Experimental results

As measured, H2O (ice, 227.65 K) is found to have a density of 922.6 kg/m³.
Be (standard conditions) was studied experimentally, and its density equals 1848 kg/m³.
Li (293 K) was studied experimentally, and its density equals 534 kg/m³.
As measured, PuO2 (298 K) is found to have a density of 11510 kg/m³.
As measured, Fe3C (298 K) is found to have a density of 7694 kg/m³.
As measured, Al (500 K) is found to have a density of 2661 kg/m³.
Sm2O3 was studied experimentally, and its density equals 7400 kg/m³.
As measured, Dy (hcp) is found to have a density of 8500 kg/m³.
As measured, U (polycrystal, 800 K) is found to have a density of 18550 kg/m³.
Mo (1400 K) was studied experimentally, and its density equals 10040 kg/m³.
Pb(Mg0.3333Nb0.6667)0.67Ti0.33O3 was studied experimentally, and its density equals 8038 kg/m³.
As measured, H2O (ice, solid ice) is found to have a density of 917 kg/m³.